Laboratory data

ZnCO3 (298 K) was studied experimentally, and its heat capacity equals 79.71 J/(mol K).
As measured, YbF3 (298 K) is found to have a heat capacity of 92 J/(mol K).
Na4P2O7 (298 K) was studied experimentally, and its heat capacity equals 241.12 J/(mol K).
As measured, Tl2O3 (300 K) is found to have a heat capacity of 107.1 J/(mol K).